Measured properties

Experiments find that Bi0.9Sb0.1 has a Debye temperature of 128.5 K. Experiments find that B6P (R-3m, boron carbide type, elastic) has a Debye temperature of 1160 K. Experiments find that Zn (P63/mmc, hcp, elastic, 0 K) has a Debye temperature of 327 K. Experiments find that Ti0.98Rh0.02 (hexagonal, calorimetric) has a Debye temperature of 378 K. Experiments find that Ti (P63/mmc, hcp, calorimetric, 0 K) has a Debye temperature of 426 K. Experiments find that Zr (P63/mmc, hcp, approximate value) has a Debye temperature of 260 K. Experiment gives Ba8Au5.76Si40.24 (type-I clathrate, calorimetric) a Debye temperature of 362 K. Experiments find that C (Fd-3m, diamond, approximate value, fitted near half the Debye temperature, calorimetric) has a Debye temperature of 1950 K. Experiment gives Ir (Fm-3m, fcc) a Debye temperature of 283 K. Experiment gives Pr (α, elastic, 0 K) a Debye temperature of 153 K. Experiment gives La (low-temperature limit, calorimetric) a Debye temperature of 145 K. Experiment gives YBa2Cu3O7 (Y-123, sample with double transition, fit for T^2 = 0.16-36 K2, calorimetric) a Debye temperature of 371 K.